- Cu3N (film, indirect, deposited at N2 flow ratio 0.7, 5.0 Pa, Tauc plot): optical gap (experimental) 1.53 eV